Experimental results

## BaTi0.89Sn0.11O3 (ceramic, multiphase coexistence composition)
Measured results
piezoelectric coefficient d33: 1120 pC/N